Experiments find that CeOs4P12 (Im-3, filled skutterudite, LaFe4P12 type) has a unit cell of a = 8.063 Å. Experiment gives NaWO3 (Pm-3m, perovskite) a unit cell of a = 3.86 Å. Experiments find that GaN (F-43m, film, zincblende, MBE film on Si(001)) has a unit cell of a = 4.52 Å. Experiments find that TaC0.80 (γ) has a unit cell of a = 4.444 Å.